Laboratory data

As measured, Be (P63/mmc, hcp, self-diffusion, for Be, along c) is found to have an activation energy of diffusion of 171 kJ/mol.